By experiment, one obtains for Ti0.75Mo0.25 (polycrystal, for U, 1173 to 1673 K) an activation energy of diffusion of 69 kcal/mol. Measurements on Zr0.48Nb0.52C0.8 (for C, 2500 to 3100 K) yield an activation energy of diffusion of 100.5 kcal/mol.